Experimental results

As measured, La0.948Sr0.052F2.948 (film, DC conductivity, from ln(sigma T) vs 1/T, for F, 300 to 570 K) is found to have an activation energy of ionic conduction of 496 meV.
LaF3 (film, DC conductivity, from ln(sigma T) vs 1/T, for F, 300 to 570 K) was studied experimentally, and its activation energy of ionic conduction equals 680 meV.
CsHSO4 (tetragonal superprotonic, for H) was studied experimentally, and its activation energy of ionic conduction equals 300 meV.